Values from experiment

[measured] SiO2 (amorphous, film, at 546 nm, electron-gun evaporated, densified in N2 at 983 C): refractive index = 1.462
[measured] KH2PO4 (at 1064 nm, along c): refractive index = 1.4592
[measured] CaGa2(GeO4)2 (at 589 nm, greatest principal value): refractive index = 1.711
[measured] Nd2(SO4)3(H2O)8 (at 589 nm, greatest principal value): refractive index = 1.5621
[measured] SiO2 (at 589 nm, quartz (low, trigonal), along c): refractive index = 1.5533
[measured] Zn0.84Mg0.16SO4(H2O)4 (P21/c, at 589 nm, boyleite, least principal value): refractive index = 1.522
[measured] Mg(OH)2 (P-3m1, at 589 nm, brucite, in the basal plane): refractive index = 1.559
[measured] NaK3FeCl6 (at 535 nm, rinneite, along c): refractive index = 1.5939
[measured] Na2CaMg5Si8O22F2 (at 589 nm, fluor-richterite, monoclinic amphibole, greatest principal value): refractive index = 1.622
[measured] Ce(SO4)2(H2O)4 (at 589 nm, middle principal value): refractive index = 1.689
[measured] K5P3O10 (at 589 nm, in the basal plane): refractive index = 1.52
[measured] HgS (red, trigonal, in the basal plane): refractive index = 2.854
[measured] PbMoO4 (at 633 nm, in the basal plane): refractive index = 2.386
[measured] TiO2 (at 589 nm, orthorhombic, least principal value, 298 K): refractive index = 2.583
[measured] SiO2 (at 434 nm, α-quartz, along c): refractive index = 1.5634
[measured] Ta2O5 (amorphous, film, waveguide film): refractive index = 2.2
[measured] Na2B4O7(H2O)10 (at 589 nm, borax): refractive index = 1.4694
[measured] NaCN (at 589 nm, cubic): refractive index = 1.452
[measured] CaSiGeAl2O8 (at 589 nm, greatest principal value): refractive index = 1.615
[measured] (HAl)0.5(UO2)2(AsO4)2(H2O)10 (at 589 nm, arsenuranospathite III, greatest principal value): refractive index = 1.596
[measured] TiO2 (film, for wavelengths 1000-2000 nm): refractive index = 2.25
[measured] VOSO4(H2O)5 (at 589 nm, minasragrite, least principal value): refractive index = 1.518
[measured] GaAs (at 399.8 nm, intrinsic, 298 K): refractive index = 4.373
[measured] NaHCa2Al4(CO3)4(OH)10 (at 589 nm, tunisite, in the basal plane): refractive index = 1.573
[measured] Mn2SiO4 (Pnma, at 589 nm, olivine, least principal value): refractive index = 1.77
[measured] KAlSi3O8 (at 589 nm, orthoclase (adularia, moonstone), least principal value): refractive index = 1.518
[measured] Te (film, approximate): refractive index = 5
[measured] SiO2 (amorphous, at 2310 nm, fiber core): refractive index = 1.433
[measured] PbWO4 (at 420 nm, at luminescence peak): refractive index = 2.2
[measured] Na3CaPSiO7 (P2/c, at 589 nm, clinophosinaite, least principal value): refractive index = 1.557
[measured] NaAlSiO4 (at 589 nm, nepheline (hexagonal), in the basal plane): refractive index = 1.526
[measured] Ce2(SO4)3(H2O)4 (at 589 nm, monoclinic, middle principal value): refractive index = 1.607